Reported measurements

Researchers measured Au (heat of sublimation, 298 K) and found that its cohesive energy is 3.8039 eV per atom.
When OsS2 is measured, the cohesive energy is 5.11 eV per atom.